Laboratory data

By experiment, one obtains for ThN (high-density zone-melted, interpolated between measurements, 100 K) a thermal conductivity of 63.8 W/(m K).
By experiment, one obtains for Al2O3 (density 3800 kg/m3) a thermal conductivity of 29 W/(m K).
Measurements on Ga2O3 (β, Ti-doped, along [010], 298 K) yield a thermal conductivity of 24.7 W/(m K).
By experiment, one obtains for Al (99% pure, 173 K) a thermal conductivity of 206 W/(m K).
Measurements on Hg (solid, in the basal plane, 80 K) yield a thermal conductivity of 29 W/(m K).
Measurements on C (polycrystal, graphite, pyrolytic graphite, as deposited below 2500 C, in the basal plane) yield a thermal conductivity of 519 W/(m K).
Measurements on Cd (250 K) yield a thermal conductivity of 98 W/(m K).
Measurements on Al (99%, cold-drawn wire, 100 K) yield a thermal conductivity of 240 W/(m K).
By experiment, one obtains for SiC (α, in the basal plane, 295 K) a thermal conductivity of 510 W/(m K).
By experiment, one obtains for ZnS (polycrystal, hot-pressed Irtran window material, 327 K) a thermal conductivity of 15.5 W/(m K).
By experiment, one obtains for Y3Al5O12 (garnet) a thermal conductivity of 9.8 W/(m K).
By experiment, one obtains for PbSe (lattice part, 300 K) a thermal conductivity of 2.64 W/(m K).
By experiment, one obtains for Si (typical value) a thermal conductivity of 145 W/(m K).
By experiment, one obtains for W (373 K) a thermal conductivity of 167.4 W/(m K).
By experiment, one obtains for Cu (mean over 0-100 C, 273 to 373 K) a thermal conductivity of 397 W/(m K).
By experiment, one obtains for Be (173 K) a thermal conductivity of 458.4 W/(m K).
Measurements on Rh (194 K) yield a thermal conductivity of 155 W/(m K).
By experiment, one obtains for Nd3S4 (approximate, 100 K) a thermal conductivity of 1.3 W/(m K).
Measurements on Cd (291 K) yield a thermal conductivity of 92.72 W/(m K).
By experiment, one obtains for Cu (lattice part, electronic part subtracted via Wiedemann-Franz, 300 K) a thermal conductivity of 10 W/(m K).
By experiment, one obtains for Li0.6CoO2 (film, battery cathode, in situ, electrochemically delithiated) a thermal conductivity of 3.7 W/(m K).
By experiment, one obtains for Ag3AsS3 (R3c, proustite, along c, 300 K) a thermal conductivity of 0.113 W/(m K).
By experiment, one obtains for S (polycrystal, 300 K) a thermal conductivity of 0.27 W/(m K).
By experiment, one obtains for MgO (polycrystal, 1000 K) a thermal conductivity of 9.7 W/(m K).
By experiment, one obtains for Fe (293 K) a thermal conductivity of 79.56 W/(m K).
Measurements on CuSnCrSe4 (Fd-3m, polycrystal, spinel, hot-pressed, over 90% dense, 298 K) yield a thermal conductivity of 2 W/(m K).
By experiment, one obtains for K2Cr2O7 (perpendicular to main crystal axis, 83 K) a thermal conductivity of 1.7 W/(m K).
By experiment, one obtains for UO2 (Fm-3m, fluorite, 0% porosity, 373 K) a thermal conductivity of 10.5 W/(m K).
Measurements on Hg (solid, just below superconducting transition, 3.75 K) yield a thermal conductivity of 167 W/(m K).
By experiment, one obtains for Cu11.7Sn0.3Sb4S13 (I-43m, tetrahedrite, lattice part, 665 K) a thermal conductivity of 0.6 W/(m K).
Measurements on Si3N4 (ceramic, hot-pressed, typical grade, 298 K) yield a thermal conductivity of 29 W/(m K).
Measurements on Ag (at 0 or 20 °C) yield a thermal conductivity of 419 W/(m K).